[measured] YB6 (nominal MB6, borothermal reduction): density = 3.71 g/cm³